compound	unit cell (measured)
WF6 (orthorhombic, 253 K)	a = 9.68 Å, b = 8.81 Å, c = 5.09 Å
Co(NH3)6Cl3	a = 12.46 Å, b = 21.3 Å, c = 12.74 Å
Ca4Bi3Na3(PO4)6F2 (P63/m, apatite)	a = 9.465 Å, c = 6.968 Å
Dy3Ni13B2 (P6/mmm, 298 K)	a = 4.949 Å